Values from experiment

ThO2 (Fm-3m, fluorite, 230 K) | experimental | thermal conductivity 0.2 W/(cm K)
SiC (F-43m, polycrystal, 3C, 298 K) | experimental | thermal conductivity 3.2 W/(cm K)
SiO2 (amorphous, fused quartz) | experimental | thermal conductivity 0.017 W/(cm K)
Ce2S3 (resolidified from melt, 1273 K) | experimental | thermal conductivity 0.011 W/(cm K)
Cd (373 K) | experimental | thermal conductivity 1 W/(cm K)
ZrSiO4 (zircon, natural crystal with some impurity, in the basal plane, 414.2 K) | experimental | thermal conductivity 0.0418 W/(cm K)
Al0.3Ga0.7As (300 K) | experimental | thermal conductivity 0.13 W/(cm K)
C (Fd-3m, diamond, natural type Ia, maximum of k(T), 70 to 80 K) | experimental | thermal conductivity 33 W/(cm K)
Mg (high-purity, 600 K) | experimental | thermal conductivity 1.49 W/(cm K)
Pt (1800 K) | experimental | thermal conductivity 0.8 W/(cm K)
PbTe | experimental | thermal conductivity 0.017 W/(cm K)
Mn (81 K) | experimental | thermal conductivity 0.05 W/(cm K)
Ta (Im-3m, bcc, 295 K) | experimental | thermal conductivity 0.55 W/(cm K)
Si3N4 (amorphous, film, LPCVD film, 300 K) | experimental | thermal conductivity 0.032 W/(cm K)
Sn (high-purity, 400 K) | experimental | thermal conductivity 0.622 W/(cm K)
Be3Al2Si6O18 (P6/mcc, beryl, aquamarine variety, in the basal plane, 354.5 K) | experimental | thermal conductivity 0.0439 W/(cm K)
Si (cubic, 300 K) | experimental | thermal conductivity 1.31 W/(cm K)
SiC (mirror blank material) | experimental | thermal conductivity 0.88 W/(cm K)
Pt (1200 K) | experimental | thermal conductivity 0.775 W/(cm K)
Zn (70 K) | experimental | thermal conductivity 1.48 W/(cm K)
Dy (P63/mmc, A3 (hcp), 298 K) | experimental | thermal conductivity 0.1 W/(cm K)
Pb (273 K) | experimental | thermal conductivity 0.335 W/(cm K)
SiC (n-type substrate) | experimental | thermal conductivity 4 W/(cm K)
Al2O3 (polycrystal, 98% dense, 99.5% pure, 2000 K) | experimental | thermal conductivity 0.06 W/(cm K)
H2O (P63/mmc, ice Ih, 223 K) | experimental | thermal conductivity 0.028 W/(cm K)
Si (intrinsic, 300 K) | experimental | thermal conductivity 1.35 W/(cm K)
Sc (298 K) | experimental | thermal conductivity 0.157 W/(cm K)
Cr (purity at least 99.9%, 70 K) | experimental | thermal conductivity 2.08 W/(cm K)
Si (lattice part, 77 K) | experimental | thermal conductivity 15 W/(cm K)
HgTe (lattice part, 298 K) | experimental | thermal conductivity 0.02 W/(cm K)
Al2O3 (ruby, doped with 0.05 wt% Cr3+) | experimental | thermal conductivity 0.42 W/(cm K)
Y3Al5O12 (Nd-doped, 4.2e19 per cm3, 298 K) | experimental | thermal conductivity 0.11 W/(cm K)